According to lab measurements, BaO2 (at 2 MHz, 298 K) has a static permittivity of 10.7.

According to lab measurements, PbTi0.5Zr0.5O3 (film, perovskite, 0.7 micron film capacitor) has a static permittivity of 843.